YMn2Ge2 (I4/mmm, powder, ThCr2Si2 type, from lattice constants, 293 K) was studied experimentally, and its density equals 6.63 g/cm³.

As measured, Rb2CO3 is found to have a density of 3.545 g/cm³.

As measured, CuFe2O4 (X-ray density) is found to have a density of 5.35 g/cm³.

As measured, Al6Si2O13 (mullite) is found to have a density of 3.19 g/cm³.

As measured, Sc (hcp, 293 K) is found to have a density of 3 g/cm³.

Ba2Mg2Fe12O22 (Y-type hexaferrite) was studied experimentally, and its density equals 5.14 g/cm³.

As measured, BaH2 (Pnma, orthorhombic) is found to have a density of 4.156 g/cm³.

Cd4SiSe6 (α, monoclinic, calculated from lattice parameters) was studied experimentally, and its density equals 5.5591 g/cm³.

Pt0.892Rh0.108 (293 K) was studied experimentally, and its density equals 20.6 g/cm³.

As measured, I2O5 (P21/c) is found to have a density of 5.08 g/cm³.

CrTl(SO4)2(H2O)12 was studied experimentally, and its density equals 2.39 g/cm³.

FeAl2(PO4)2(OH)3(H2O)5 (P-1, ferrivauxite, calculated from X-ray cell) was studied experimentally, and its density equals 2.39 g/cm³.

As measured, BCl3 (P63, hexagonal, calculated from unit cell) is found to have a density of 1.8 g/cm³.

As measured, Mg3Al2Si3O12 (Ia-3d, pyrope, 298 K) is found to have a density of 3.56 g/cm³.

PbTe (Fm-3m, NaCl type, 300 K) was studied experimentally, and its density equals 8.242 g/cm³.

As measured, NiAsSe (Pa-3, jolliffeite) is found to have a density of 7.1 g/cm³.